Values from experiment

composition & method & refractive index \\
\hline
Mn3Al2Si3O12 (at 589 nm, spessartine) & experiment & 1.8 \\
LiAlSiO4 (at 589 nm, high eucryptite, hexagonal, greatest principal value) & experiment & 1.5 \\
Rh(NH3)3(NO2)3 (first of two listed entries, middle principal value) & experiment & 1.7 \\
Gd2SiO5 (Ce-doped scintillator) & experiment & 1.9 \\